Values from experiment

Tm (P63/mmc, hcp (A3)) was studied experimentally, and its unit cell equals a = 3.53 Å, c = 5.57 Å.
As measured, ZnGa2S4 (I-4, defect chalcopyrite, structure assignment uncertain, 298 K) is found to have a unit cell of a = 5.274 Å, c = 10.44 Å.
Gd4(SiO4)2OTe (orthorhombic) was studied experimentally, and its unit cell equals a = 12.495 Å, b = 10.868 Å, c = 6.808 Å.
As measured, GdCrB4 (298 K) is found to have a unit cell of c = 3.485 Å.
As measured, CaCO3 (R-3c, powder, calcite) is found to have a unit cell of a = 4.989 Å, c = 17.08 Å.
As measured, Ge4Bi2Te7 (cubic, metastable, highly disordered) is found to have a unit cell of a = 6.055 Å.
La0.71Sr0.29MnO3 (R-3c, rhombohedral) was studied experimentally, and its unit cell equals a = 5.506 Å, c = 13.36 Å.
GdCa4O(BO3)3 was studied experimentally, and its unit cell equals a = 8.106 Å, b = 16.028 Å, c = 3.557 Å.
As measured, Mo2Re4Se8 is found to have a unit cell of a = 9.67 Å, c = 10.74 Å.
Ni50Mn35Sn10Co5 (polycrystal, 14M monoclinic martensite, melt-spun ribbon, 298 K) was studied experimentally, and its unit cell equals a = 4.298 Å, b = 5.612 Å, c = 29.441 Å.
As measured, Zn(H2O)6ZrF6 (S6_1) is found to have a unit cell of a = 9.79 Å, c = 10.13 Å.
As measured, HfCoGe2 (I4/mmm, TiNiSi2 type, tetragonal) is found to have a unit cell of a = 13.16 Å, c = 5.21 Å.
As measured, RhSbO4 is found to have a unit cell of a = 4.61 Å, c = 3.106 Å.
As measured, Cu(N3)2(NH3)2 is found to have a unit cell of a = 6.389 Å, b = 7.454 Å, c = 12.71 Å.
CuGaSnSe4 (F-43m, film, sphalerite, cubic sphalerite subcell, spray pyrolysis) was studied experimentally, and its unit cell equals a = 5.62 Å.
TiC (fcc, 298 K) was studied experimentally, and its unit cell equals a = 4.326 Å.
As measured, BaZn(TeO3)Cl2 (orthorhombic) is found to have a unit cell of a = 12.345 Å, b = 5.646 Å, c = 19.186 Å.
As measured, Au0.525Cd0.475 (orthorhombic, distorted CsCl, annealed and quenched) is found to have a unit cell of a = 3.144 Å, b = 4.851 Å, c = 4.745 Å.
Ti5Ge3 (P63/mcm, Mn5Si3 type (D8_8)) was studied experimentally, and its unit cell equals a = 7.552 Å, c = 5.234 Å.
As measured, Co2C (Co2N type, orthorhombic) is found to have a unit cell of a = 2.891 Å.
Co2VO4 (Fd-3m, cubic spinel, 298 K) was studied experimentally, and its unit cell equals a = 8.379 Å.
As measured, Fe3Zn10 (I-43m, Γ) is found to have a unit cell of a = 9.018 Å.
VO (Fm-3m, NaCl type, 298 K) was studied experimentally, and its unit cell equals a = 4.08 Å.
ZrGe2 was studied experimentally, and its unit cell equals a = 3.789 Å, b = 14.975 Å, c = 3.761 Å.
As measured, Sr3Sc4O9 is found to have a unit cell of a = 5.653 Å, c = 23.23 Å.
As measured, MgSiN2 (wurtzite-related) is found to have a unit cell of a = 5.279 Å, b = 6.476 Å, c = 4.992 Å.
As measured, HoAu2Si2 (I4/mmm, powder, ThCr2Si2 type) is found to have a unit cell of a = 4.224 Å, c = 10.12 Å.
Ta2O5 (β, orthorhombic) was studied experimentally, and its unit cell equals a = 6.19 Å.
As measured, CuFe2O4 is found to have a unit cell of a = 8.22 Å, c = 8.7 Å.
As measured, Co2NbGa (298 K) is found to have a unit cell of a = 5.95 Å.
Mn0.88CoSi (powder, TiNiSi type, 298 K) was studied experimentally, and its unit cell equals a = 5.844 Å, b = 3.689 Å, c = 6.856 Å.
Cs2CoF6 (Fm-3m) was studied experimentally, and its unit cell equals a = 8.92 Å.